Experimental results

Ni5Zn21 (cubic) | experimental | unit cell a = 8.922 Å
Ge (diamond) | experimental | unit cell a = 5.66 Å
BaCa2Y6O12 (P63/m, SrCa2Sc6O12 type) | experimental | unit cell a = 10.221 Å, c = 3.361 Å
Pb5(PO4)3Cl (P63/m, pyromorphite) | experimental | unit cell a = 9.976 Å, c = 7.351 Å
Nd2(SO4)3(H2O)8 (298 K) | experimental | unit cell a = 13.66 Å
CePO4 (monazite, P21/n setting) | experimental | unit cell a = 6.77 Å, b = 7.04 Å, c = 6.46 Å
S6(NH)2 (orthorhombic) | experimental | unit cell a = 7.87 Å, b = 12.83 Å, c = 7.38 Å
KZrF5(H2O) | experimental | unit cell a = 7.628 Å, b = 12.081 Å, c = 11.1 Å